Measured properties

As measured, (NH4)3H(SO4)2 (II, 298 K) is found to have a monoclinic angle β of 101.76 °. As measured, Al2O3 (θ, β-Ga2O3 type) is found to have a monoclinic angle β of 103.8 °.